Reported measurements

compound, source, resistivity [μΩ cm]
"U (polycrystal, α, 99.79% pure, rolled strip annealed 8 h at 600 °C, 293 K)", experimental, 28.7
"Cd (drawn, 373 K)", experimental, 9.82
Pt (80 K), experimental, 1.922
Eu, experimental, 83.3
Cu0.1402Ni0.8598 (300 K), experimental, 23.85
W (573 K), experimental, 12.4
Mo2B5 (rhombohedral), experimental, 18
"TiN (ceramic, sintered body, 293 K)", experimental, 22
"Au (electrical conductivity, 293 K)", experimental, 2.44
Mo2B5, experimental, 22.5
Au0.0870Pd0.9130 (293 K), experimental, 15.77
"Er (polycrystal, residual resistivity subtracted, 200 K)", experimental, 63
Cu (100 K), experimental, 0.35
"Au0.829Pd0.171 (90 wt% Au, 300 K)", experimental, 8.22
"GdBa2Cu3O7 (film, c-axis film on YSZ-buffered sapphire, in the basal plane, 100 K)", experimental, 66
Mo0.324W0.676 (293 K), experimental, 8
Fe0.748Al0.252, experimental, 120
"Tb (P63/mmc, hcp, 298 K)", experimental, 116
"Ag (conductivity, 273 K)", experimental, 1.49
"Tm (along a, 298 K)", experimental, 88
"Dy (along a, 298 K)", experimental, 111
Ni0.8167Fe0.1387V0.0446, experimental, 65
AuCu3 (atomically ordered), experimental, 4
"Ag0.798Pd0.202 (80 wt% Ag, 400 K)", experimental, 10.78
"TaSi2 (film, approximate, typical thin film)", experimental, 50
"Al65Cu21Ru14 (icosahedral quasicrystal, 300 K)", experimental, 4850
Re (273 K), experimental, 18
"VC (NaCl type, 298 K)", experimental, 60
"Ag (at 0 or 20 C, not specified which)", experimental, 1.63
"Na (residual resistivity subtracted, 295 K)", experimental, 4.8
"Ti6O11 (electrical conductivity, 298 K)", experimental, 15900
Ni (293 K), experimental, 6.94